GaN (P63mc, film, wurtzite, 2p3/2, ultrathin printed film, for Ga) by measurement -> core-level binding energy 1118.1 eV
CdS (powder, hexagonal, 3d5/2, for Cd) by measurement -> core-level binding energy 405.28 eV
SrO (3d5/2, C 1s set at 284.9 eV, for Sr) by measurement -> core-level binding energy 134.6 eV
SnO2 (film, 1s, lattice oxygen component, C 1s at 285.0 eV, annealed at 140 C, for O) by measurement -> core-level binding energy 530.1 eV
FeS2 (Pa-3, powder, pyrite, higher-energy S component, line not stated; surface oxidised at pH 11, for S) by measurement -> core-level binding energy 163.3 eV
PrBa0.5Sr0.5Co2O5 (Pm-3m, cubic perovskite, 3d5/2; oxygen content 5+delta; one value for Ba-deficient series x=0-0.08, for Ba) by measurement -> core-level binding energy 779.5 eV
CaCO3 (2p3/2, carbonate formed on metal, for Ca) by measurement -> core-level binding energy 347.5 eV
Zn3P2 (P 2p, C 1s reference 285 eV, for P) by measurement -> core-level binding energy 128.9 eV
InS (3d5/2, for In) by measurement -> core-level binding energy 444.3 eV
La (4s, for La) by measurement -> core-level binding energy 274 eV
Pb (4f7/2, for Pb) by measurement -> core-level binding energy 136.9 eV
Mo (4p, for Mo) by measurement -> core-level binding energy 35 eV
TaC0.85 (disordered, 4f5/2, for Ta) by measurement -> core-level binding energy 25.17 eV
ZnO (film, O 1s, fitted O-Zn component, Al and F co-doped film, for O) by measurement -> core-level binding energy 529.9 eV
Lu (3s, for Lu) by measurement -> core-level binding energy 2491 eV
Cu (M2,3 (3p), for Cu) by measurement -> core-level binding energy 74 eV
Ni (3s, for Ni) by measurement -> core-level binding energy 110.8 eV
LaMnO3.15 (powder, 2p3/2, mixed Mn3+/Mn4+, for Mn) by measurement -> core-level binding energy 641.6 eV
CdCl2 (3s, for Cl) by measurement -> core-level binding energy 14 eV
WO3 (powder, monoclinic, 4f5/2, W6+ component, annealed in N2, slightly reduced surface, for W) by measurement -> core-level binding energy 37.6 eV
PrBa0.5Sr0.5Co2O5 (Pm-3m, cubic perovskite, 2p1/2, Co4+ component; oxygen content 5+delta; one value for Ba-deficient series x=0-0.08, for Co) by measurement -> core-level binding energy 796.5 eV
Pb(OH)2 (Pb 4f, for Pb) by measurement -> core-level binding energy 138.4 eV
KCl (2p3/2, C 1s = 285.0 eV reference, for K) by measurement -> core-level binding energy 293.2 eV
BaTi0.96Fe0.04O3 (P4mm, ceramic, tetragonal perovskite, 2p, lower-energy peak of doublet, for Fe) by measurement -> core-level binding energy 711.48 eV
Ti4AlN3 (for Al) by measurement -> core-level binding energy 72 eV
ZrO2 (Fm-3m, cubic, 3d5/2, nanocrystalline sample, for Zr) by measurement -> core-level binding energy 182.7 eV
Nd (4d, spin-orbit pair not separated, for Nd) by measurement -> core-level binding energy 120.5 eV
Mo (3d3/2, for Mo) by measurement -> core-level binding energy 230.6 eV
BaTi0.96Co0.04O3 (Pm-3m, ceramic, cubic, 3d5/2, for Ba) by measurement -> core-level binding energy 780.24 eV
(ZrO2)92(Y2O3)7.8(Tb4O7)0.2 (Fm-3m, cubic (c-ZrO2), 1s, higher-energy of two peaks, annealed at 1500 C in H2/Ar, for O) by measurement -> core-level binding energy 531.6 eV
SiO2 (2p, for Si) by measurement -> core-level binding energy 103.5 eV
NiO (O 1s, for O) by measurement -> core-level binding energy 529.7 eV